Reported measurements

Ca (2p3/2, for Ca) by measurement -> core-level binding energy 346.4 eV
Zn0.35Ni0.65O (Fm-3m, film, NaCl structure, O 1s, PLD film on ZnO crystal, C 1s at 284.8 eV, for O) by measurement -> core-level binding energy 529.7 eV
TeO2 (3d, for Te) by measurement -> core-level binding energy 587.2 eV
LiNi0.79Co0.1Mn0.1Cr0.01O2 (R-3m, powder, α-NaFeO2 type, 2p3/2, fitted Ni3+ component, C 1s at 284.6 eV, for Ni) by measurement -> core-level binding energy 856 eV
Pt (4s, for Pt) by measurement -> core-level binding energy 725.7 eV
CsF (4d5/2, for Cs) by measurement -> core-level binding energy 75.6 eV
C (graphite, C 1s, for C) by measurement -> core-level binding energy 284.7 eV
Tl2CaBa2Cu2O8 (ceramic, 5d5/2, C1s at 285.0 eV, sample about 80% this phase, for Tl) by measurement -> core-level binding energy 13.2 eV
Yb (5p3/2, for Yb) by measurement -> core-level binding energy 24.1 eV
MnO2 (2p3/2, for Mn) by measurement -> core-level binding energy 642.2 eV
BaSO4 (4s, for Ba) by measurement -> core-level binding energy 253 eV
K (3s, for K) by measurement -> core-level binding energy 34.8 eV
NH4Cl (solid, 1s, for N) by measurement -> core-level binding energy 401 eV
Tl (5d3/2, for Tl) by measurement -> core-level binding energy 16 eV
Zr74Ni26 (amorphous, 3d5/2, relative to Fermi level, for Zr) by measurement -> core-level binding energy 178.9 eV
Si3N4 (Si 2p, surface-oxidised sample, for Si) by measurement -> core-level binding energy 102 eV
C3N4 (powder, graphitic, C 1s, C-(N)3 site, for C) by measurement -> core-level binding energy 288 eV
Cr2O3 (film, Cr peak, line not stated; surface oxide on chromium carbide film, for Cr) by measurement -> core-level binding energy 575.8 eV
TaC0.79 (disordered, 1s, for C) by measurement -> core-level binding energy 283.05 eV
Au (4f7/2, grounded conductive foil, for Au) by measurement -> core-level binding energy 84 eV
Ce (O2,3, for Ce) by measurement -> core-level binding energy 20 eV
AlAs (2p, for Al) by measurement -> core-level binding energy 73.6 eV
Te (3d5/2, from valence band top, for Te) by measurement -> core-level binding energy 573 eV
SrF2 (3p3/2, for Sr) by measurement -> core-level binding energy 270 eV
InCl3 (3d5/2, for In) by measurement -> core-level binding energy 447.1 eV
PbCO3 (Pnma, cerussite, 1s, whole peak, untreated mineral, for O) by measurement -> core-level binding energy 531.4 eV
FeAsS (powder, arsenopyrite, As-Fe component, line not stated; surface oxidised in Na2CO3 solution, for As) by measurement -> core-level binding energy 40.81 eV
BaMnO3 (powder, 2H hexagonal perovskite, Mn 2p3/2, surface Mn(III) component; minor secondary phases present, for Mn) by measurement -> core-level binding energy 641.4 eV
ZrO2 (1s, bulk oxide peak, oxide grown on metal, for O) by measurement -> core-level binding energy 530.2 eV
AlF3 (powder, κ, F 1s, main species, referenced to Au 4f7/2 at 84 eV, for F) by measurement -> core-level binding energy 688.5 eV
In41.81Sn4.71O53.48 (film, Sn 3d5/2, tin-doped indium oxide, Ar-sputtered surface, for Sn) by measurement -> core-level binding energy 486.2 eV
NaCl (1s, for Na) by measurement -> core-level binding energy 1071.6 eV